Experimental results

According to lab measurements, Mg (P63/mmc, hcp, 293 K) has a thermal conductivity of 154 W/(m K).